Reported measurements

Q: What unit cell has been measured for Nb2N (Nb2N, h.c.p. Nb sublattice, high-N phase limit)?
A: a = 3.052 Å, c = 4.996 Å.

Q: What unit cell has been measured for Au0.68Cu0.12In0.20 (P63/mmc, powder, hcp ζ, quenched from 475 °C, 303 K)?
A: a = 2.887 Å, c = 4.741 Å.

Task: give the experimental result for HfSe2 (P-3m1).
Answer: unit cell c = 6.144 Å

Task: give the experimental result for ErFe8.2Mn3.8 (I4/mmm, polycrystal, ThMn12 type, nominal composition, 298 K).
Answer: unit cell a = 8.463 Å, c = 4.755 Å

Q: What unit cell has been measured for Ti (hexagonal)?
A: a = 2.953 Å.

Task: give the experimental result for Ca8Al16Si24O80(H2O)24 (scolecite).
Answer: unit cell a = 18.52 Å, b = 18.99 Å, c = 6.55 Å

Q: What unit cell has been measured for Zn2LiP3O10(H2O)8?
A: a = 10.305 Å, b = 10.505 Å, c = 8.671 Å.

Q: What unit cell has been measured for Gd0.5Er0.5Cr0.5Mn0.5O3 (ceramic, orthorhombic perovskite, 298 K)?
A: a = 5.637 Å, b = 7.503 Å, c = 5.274 Å.